| Crystal | Band gap (eV) |
|---|---|
| cadmium tetraphosphide (CdP4) | 1.0 |
| cadmium phosphorus triselenide (Cd2P2Se6) | 2.28 |